Band gap
- Y2InSbO7: 2.62 eV
- Ir3Y: 0 eV